The conduction band of Y₂Ta₂O₅N₂ lies 2.2 eV above its valence band. Ag₂O's bandgap is around 1.2 eV. FeOCl is characterized by a bandgap of about 1.9 eV. Rb0.25WO3 is metallic, so its bandgap is 0 eV.